Measured properties

compound	Frenkel pair formation energy (experimental) [kJ/mol]
AgI (β, for Ag)	67